Reported measurements

LiAlPO4F (amblygonite) | experimental | birefringence 0.027
Na3AlF6 (at 589 nm, cryolite) | experimental | birefringence 0.001
CaTiSiO5 (at 589 nm, titanite, maximum birefringence) | experimental | birefringence 0.121
Tl2Mn(SeO4)2(H2O)6 (at 589 nm, monoclinic Tutton's salt) | experimental | birefringence 0.0255
Mg7(SiO4)3F2 (humite) | experimental | birefringence 0.03
LiNbO3 (R3c, at 100 to 150 GHz, 300 K) | experimental | birefringence 1.57
Be3Al2Si6O18 (beryl, morganite variety, Mn-coloured) | experimental | birefringence 0.008
KBF4 | experimental | birefringence 0.001
RbTiOPO4 (at 1064 nm, nz - nx, 298 K) | experimental | birefringence 0.0884
KAlSi3O8 (sanidine) | experimental | birefringence 0.005
Na5Al3F14 (at 589 nm, chiolite) | experimental | birefringence 0.007
Ca6Si2(OH)12(CO3)2(SO4)2(H2O)24 (at 589 nm, thaumasite) | experimental | birefringence 0.036
K2Ca2Mg(SO4)4(H2O)2 (at 589 nm, polyhalite) | experimental | birefringence 0.021
CaSiO3 (wollastonite) | experimental | birefringence 0.021
SiO2 (P6222, at 589 nm, high quartz) | experimental | birefringence 0.007
CaTiSiO5 (at 589 nm, titanite) | experimental | birefringence 0.11
Mg(OH)2 (brucite) | experimental | birefringence 0.021
Ca3SiO5 (at 589 nm, hatrurite, approximate value, natural mineral) | experimental | birefringence 0.006
Al2O3 (R-3c, at 650 nm, sapphire) | experimental | birefringence 0.008
Al(OH)3 (at 589 nm, gibbsite, maximum birefringence) | experimental | birefringence 0.023
AgGaGe2Se6 (Fdd2, at 1064.2 nm, na-nc, biaxial) | experimental | birefringence 0.114
NaAlSiO4 (nepheline) | experimental | birefringence 0.004
AlO(OH) (Pnma, at 589 nm, diaspore) | experimental | birefringence 0.048
Al2O3 (R-3c, at 999310 nm, sapphire, at 300 GHz) | experimental | birefringence 0.33912
FeO(OH) (Pnma, at 589 nm, goethite) | experimental | birefringence 0.15
SiO2 (at 1000 nm, quartz) | experimental | birefringence 0.0088
C (graphite) | experimental | birefringence 0.5
ZnSiP2 (I-42d, at 2066 nm, 300 K) | experimental | birefringence 0.007
Na3AsS4(H2O)8 (at 589 nm) | experimental | birefringence 0.006
NH4LiSO4 (at 589 nm) | experimental | birefringence 0.002
H2O (at 486 nm, ice, 270 K) | experimental | birefringence 0.0014
Be3Al2Si6O18 (beryl, red beryl variety, Mn-coloured) | experimental | birefringence 0.008